Reported measurements

## Te2O4 (for Te, 80 K)
Measured results
quadrupole splitting: 6.65 mm/s

## SnO2 (powder, minority phase in α-SnWO4 powder, for Sn, 298 K)
Measured results
quadrupole splitting: 0.55 mm/s

## BaFe10Mn2O19 (powder, hexaferrite, 2a site, magnetic sextet, for Fe, 300 K)
Measured results
quadrupole splitting: 0.18 mm/s

## SrFe6Cr6O19 (4f2 site, paramagnetic, for Fe, 489 K)
Measured results
quadrupole splitting: 0.39 mm/s

## Be3Al2Si6O18 (beryl (emerald), Fe3+ impurity at tetrahedral Be site, natural emerald, non-irradiated, for Fe, 298 K)
Measured results
quadrupole splitting: 0.28 mm/s